Measured properties

When Si (for Ga, 1378 to 1633 K) is measured, the activation energy of diffusion is 3.5 eV.

When Ag (volume diffusion, for Ag) is measured, the activation energy of diffusion is 2 eV.

Researchers measured InSb (vapor diffusion, concentration dependence not taken into account, for Zn) and found that its activation energy of diffusion is 1.6 eV.

When Pd (best fit to compiled data, alpha phase, small H concentration, for H) is measured, the activation energy of diffusion is 0.23 eV.

When Ti (α, for He, 888 to 993 K) is measured, the activation energy of diffusion is 0.7 eV.

Researchers measured ZnO (P63mc, wurtzite, for Zn, in the basal plane) and found that its activation energy of diffusion is 1.8 eV.

Researchers measured LiNbO3 (Y-cut, for Ti) and found that its activation energy of diffusion is 2.1 eV.

Researchers measured Al (Fm-3m, fcc, for Al) and found that its activation energy of diffusion is 1.3 eV.

Researchers measured NaCl (rock-salt, from ion mobility in electric field, above 640 C, for Ni) and found that its activation energy of diffusion is 1.1 eV.

Researchers measured Ni (dilute solution, for Co, 1123 to 1533 K) and found that its activation energy of diffusion is 3 eV.

When NaCl (Fm-3m, NaCl type, for Cl, 793 to 1013 K) is measured, the activation energy of diffusion is 2.1 eV.

Researchers measured Fe (bcc, interstitial diffusion, for C) and found that its activation energy of diffusion is 0.91 eV.

When PbS (for Se) is measured, the activation energy of diffusion is 0.93 eV.

When CaO (extrinsic, trace Al-doped, low temperature, for Ca) is measured, the activation energy of diffusion is 1.5 eV.

When Ti (beta, iodide Ti, for Cr, 1198 to 1473 K) is measured, the activation energy of diffusion is 1.6 eV.

Researchers measured Si (intrinsic, singly negative vacancy term, for Bi) and found that its activation energy of diffusion is 4.1 eV.

Researchers measured LiCoO2 (joint fit to LiCoO2 and LiNi1/3Mn1/3Co1/3O2 samples, slightly Li-deficient, for Li) and found that its activation energy of diffusion is 0.8 eV.

When ZnS (P63mc, wurtzite, 1 atm Zn vapor, for Zn, 1198 to 1348 K) is measured, the activation energy of diffusion is 4.2 eV.

Researchers measured ZnTe (self-diffusion, Al-doped 2e19 cm-3, for Zn) and found that its activation energy of diffusion is 1.9 eV.

When SiC (slow diffusion branch, from vapor phase, for Be) is measured, the activation energy of diffusion is 5.2 eV.

Researchers measured Al2O3 (for O) and found that its activation energy of diffusion is 6.6 eV.

When CdTe (saturated Te pressure, for Te, 773 to 1073 K) is measured, the activation energy of diffusion is 1.4 eV.

When Zr2NiH4.8 (from jump rate, lower-energy of two processes, for H) is measured, the activation energy of diffusion is 0.11 eV.

Researchers measured NaCl (for Rb, 872 to 1060 K) and found that its activation energy of diffusion is 2.1 eV.